Some typical values of the band gap are 0.9 eV for TlS and 2.5 eV for As2S3.